Values from experiment

When Y3Ga5O12 (Ia-3d, cubic) is measured, the density is 5.794 g/cm³.

When Ca5(PO4)3F (P63/m, fluorapatite, specific gravity) is measured, the density is 3.2 g/cm³.

Researchers measured Yb3S4 and found that its density is 6.74 g/cm³.

When U2AlCo2 (P4/mbm, U3Si2 type) is measured, the density is 11.85 g/cm³.

Researchers measured CaZrSi3O9(H2O)2 (calcium catapleiite) and found that its density is 2.77 g/cm³.

When CuCl2 (monoclinic crystals) is measured, the density is 3.4 g/cm³.

When U is measured, the density is 19.13 g/cm³.

Researchers measured Fe (polycrystal, electrolytic iron) and found that its density is 7.9 g/cm³.

When KCl (Fm-3m, sylvite, specific gravity) is measured, the density is 1.99 g/cm³.

When Eu2SiS4 (monoclinic, calculated from X-ray cell) is measured, the density is 4.561 g/cm³.

Researchers measured K2Ca(SO4)2(H2O) (P21/m, syngenite, 293 K) and found that its density is 2.57 g/cm³.

Researchers measured Li2MoTeO6 (P21/c, X-ray density) and found that its density is 4.548 g/cm³.